Measurements on Zn0.85V0.15O (film, dilute magnetic oxide film, printed per 3d dopant ion) yield a saturation moment per atom of 0.038 μB.
Measurements on Fe (approximate, given as parallel-spin electrons per atom) yield a saturation moment per atom of 2.2 μB.
By experiment, one obtains for Co (P63/mmc, hcp, spin part only, orbital moment excluded) a saturation moment per atom of 1.56 μB.
By experiment, one obtains for CoFe2O4 (Fd-3m, inverse spinel) a saturation moment per atom of 0.529 μB.
Measurements on LuFe10V2 (I4/mmm, ThMn12 type, 4.2 K) yield a saturation moment per atom of 1.192 μB.
Measurements on Ni (Im-3m, film, bcc, film under 3.5 nm thick on GaAs(001)) yield a saturation moment per atom of 0.52 μB.
Measurements on Ni0.933Cr0.067 (extrapolated to 0 K) yield a saturation moment per atom of 0.3 μB.
Measurements on MgAlFeO4 (spinel) yield a saturation moment per atom of 0.043 μB.
Measurements on Er2Co13Mn4 (4.2 K) yield a saturation moment per atom of 0.312 μB.
By experiment, one obtains for Er (hcp, easy axis 30 degrees from c, 0 K) a saturation moment per atom of 9.1 μB.
Measurements on La0.75Sr0.25MnO3 (4.2 K) yield a saturation moment per atom of 0.78 μB.
Measurements on FePd3 (Fm-3m, disordered fcc, atomically disordered, low temperature) yield a saturation moment per atom of 1 μB.
By experiment, one obtains for Gd2Fe14B (tetragonal R2Fe14B, 300 K) a saturation moment per atom of 1.02 μB.
By experiment, one obtains for Ti0.97Co0.03O2 (P42/mnm, film, rutile, vacuum annealed, oxygen deficient, on sapphire) a saturation moment per atom of 0.0068 μB.
By experiment, one obtains for MnCr2S4 (Fd-3m, spinel, extrapolated to zero field, 1.5 K) a saturation moment per atom of 0.171 μB.
By experiment, one obtains for Ce0.8Pr0.2Al2 (4.2 K) a saturation moment per atom of 0.317 μB.